Experiments find that Tm (hcp) has a Curie temperature of 32 K.
Experiment gives Dy(BrO3)3(H2O)9 (approximate, from kink in parallel susceptibility) a Curie temperature of 0.17 K.
Experiments find that CoFe has a Curie temperature of 1256 K.
Experiments find that Er0.9Pr0.1 (polycrystal) has a Curie temperature of 22.2 K.
Experiment gives Ba2FeReO6 (Fm-3m, double perovskite, 90-97% B-site order) a Curie temperature of 340 K.
Experiment gives GdFe10Mo2 (I4/mmm, ThMn12 type) a Curie temperature of 430 K.
Experiment gives Fe (α, crystallized from Fe80B20 glass) a Curie temperature of 1040 K.
Experiments find that CoMnO3 has a Curie temperature of 394 K.
Experiment gives TbGa a Curie temperature of 155 K.
Experiment gives Fe a Curie temperature of 1045 K.
Experiments find that Tb0.16Y0.64Sm0.2Fe2 has a Curie temperature of 589 K.
Experiments find that Dy (antiferromagnetic above, up to the Neel point) has a Curie temperature of 85 K.
Experiment gives Cr2Te3 (film, 17.2 nm thick, CVD on mica) a Curie temperature of 170 K.
Experiments find that YFeO3 (weak ferromagnetism of canted antiferromagnet) has a Curie temperature of 643 K.
Experiments find that LiHoF4 has a Curie temperature of 1.53 K.
Experiments find that Sn0.95Fe0.05O2 (dilute magnetic oxide) has a Curie temperature of 610 K.
Experiments find that Gd2Co14B (powder) has a Curie temperature of 1050 K.
Experiments find that Dy0.85Er0.15Al2 (listed as T_C or temperature of peak magnetocaloric effect) has a Curie temperature of 55.7 K.
Experiments find that Ni (99.999% pure, mean of four runs) has a Curie temperature of 624 K.
Experiments find that ErTiO3 (Pnma, GdFeO3 type) has a Curie temperature of 40 K.
Experiment gives MnVO3 (MnVO3 I, triclinic distorted ilmenite) a Curie temperature of 70 K.
Experiments find that FeRh (CsCl type) has a Curie temperature of 675 K.
Experiment gives Ba2MnReO6 (perovskite) a Curie temperature of 110 K.
Experiment gives Y2Co14B a Curie temperature of 1016 K.